The accepted value for the band gap of Ce2SiS5 is around 2.34 eV.

The band gap of Ce is 0 eV, as it is metallic.